Laboratory data

Task: give the experimental result for AlCl3.
Answer: melting point 192.6 °C